## Nb (from single-crystal elastic constants, 443 K)
Measured results
bulk modulus: 156 GPa

## HfN
Measured results
bulk modulus: 260 GPa

## Mo (fiber)
Measured results
bulk modulus: 261 GPa

## W (298 K)
Measured results
bulk modulus: 340 GPa

## Sn (cast)
Measured results
bulk modulus: 58 GPa

## Ba6Yb2Al4O15 (ceramic, about 95% dense ceramic, 298 K)
Measured results
bulk modulus: 72 GPa

## Mg3Al2Si3O12 (Ia-3d, pyrope, isothermal)
Measured results
bulk modulus: 179 GPa

## SiO2 (amorphous, fused silica, 298 K)
Measured results
bulk modulus: 37 GPa